WO2 by measurement -> formation enthalpy -138.8 kcal/mol
LiI(H2O)3 (298 K) by measurement -> formation enthalpy -285.02 kcal/mol
Al2O3 by measurement -> formation enthalpy -389.5 kcal/mol
HgCl2 (291 K) by measurement -> formation enthalpy -53.4 kcal/mol
Mo2N (298 K) by measurement -> formation enthalpy -19.5 kcal/mol
C (Fd-3m, diamond, 298 K) by measurement -> formation enthalpy 0.4532 kcal/mol
C (diamond, relative to graphite, 298 K) by measurement -> formation enthalpy 0.4532 kcal/mol
NpCl4 (298 K) by measurement -> formation enthalpy -235.7 kcal/mol
InSe (298 K) by measurement -> formation enthalpy -28 kcal/mol
InI3 (298 K) by measurement -> formation enthalpy -55 kcal/mol
NbFe2 (298 K) by measurement -> formation enthalpy -11.1 kcal/mol
CsClO3 (298 K) by measurement -> formation enthalpy -94.6 kcal/mol